compound & method & hole mobility [cm²/(V s)] \\
\hline
Sb2Te3 (film, 4.2e+19 carriers per cm³, p-type, (00l)-oriented film, in the basal plane, 298 K) & experiment & 100 \\
GaAs (2.3e+16 carriers per cm³, p-type, neutron-transmutation doped, compensated, annealed 830 C, Hall, 298 K) & experiment & 360 \\
GaAs (300 K) & experiment & 402 \\
ZnO (film, p-type, Sb-doped by laser annealing, approximate, Hall) & experiment & 1.5 \\
CuFeO2 (delafossite, p-type) & experiment & 0.2 \\
HgTe (approximate) & experiment & 100 \\
InTe & experiment & 150 \\
Cu2CdSnS4 (8e+17 carriers per cm³) & experiment & 2 \\
Zn0.9Mg0.1O (film, 1e+16 carriers per cm³, p-type, P-doped, annealed at 650 C in oxygen) & experiment & 8.2 \\
PbS (intrinsic, 298 K) & experiment & 600 \\
C (Fd-3m, film, 1.6e+21 carriers per cm³, diamond, heavily boron-doped, nanocrystalline, metallic, approximate, Hall, 298 K) & experiment & 1 \\
InP (F-43m, zincblende, 77 K) & experiment & 1200 \\